- KF: density (experimental) 2.481 g/cm³